Laboratory data

compound, source, unit cell
"BaTiO3 (Pm-3m, cubic perovskite)", measured, a = 4.01 Å
YVO4, measured, "a = 7.12 Å, c = 6.29 Å"
CuBiS2 (emplectite), measured, "a = 6.143 Å, b = 3.919 Å, c = 14.528 Å"
YbPt (FeB type), measured, "a = 6.805 Å, b = 4.416 Å"
"Li0.12Na0.88Ta0.05Nb0.95O3 (R3c, ceramic, rhombohedral R3c, initial ceramic, minor phase beside P21ma)", measured, "a = 5.464 Å, c = 13.718 Å"
"GaAs (F-43m, zinc blende)", measured, a = 5.635 Å
TlBr (cP2), measured, a = 3.99 Å
CrSBr (FeOCl-type structure assignment uncertain), measured, "a = 4.78 Å, b = 3.52 Å, c = 7.98 Å"
"(NH4)4HPMo11NiO39 (powder, monoclinic)", measured, "a = 20.072 Å, b = 11.559 Å, c = 18.778 Å"
Al6N4O3 (12H), measured, a = 3.043 Å
"Zn2Mo6Se8 (Chevrel phase, rhombohedral, hexagonal axes)", measured, "a = 10.053 Å, c = 10.824 Å"
"DyMn2Si2 (I4/mmm, powder, ThCr2Si2 type)", measured, "a = 3.923 Å, c = 10.453 Å"
"Al12Fe6Si5 (τ2, cubic)", measured, a = 16.03 Å
"LiCrO2 (R-3m, hexagonal)", measured, "a = 2.896 Å, c = 14.34 Å"
Cr2Zr (hexagonal), measured, a = 5.079 Å
"HgBa2Ca2Cu3O8 (P4/mmm, Hg-1223, nominal formula, 6% occupied extra oxygen site)", measured, "a = 3.85 Å, c = 15.95 Å"
"K2BeF4 (β, orthorhombic)", measured, "a = 5.7 Å, b = 9.9 Å, c = 7.28 Å"
"NaCaBa3Y(CO3)6(H2O)3 (mckelveyite-(Y), monoclinic)", measured, "a = 15.821 Å, b = 9.136 Å, c = 13.752 Å"
"Ni18Bi3AsS16 (arsenohauchecornite, tetragonal)", measured, "a = 10.271 Å, c = 10.807 Å"
"ScBe13 (Fm-3c, NaZn13 type)", measured, a = 10.082 Å
NH4Cd(NO2)3 (perovskite), measured, a = 5.36 Å
"NdPdP (P63/mmc, Ni2In type)", measured, "a = 4.219 Å, c = 7.69 Å"
Al(NO3)3(H2O)9 (monoclinic), measured, a = 13.892 Å
Mo2C (cph (L'_3)), measured, c = 4.729 Å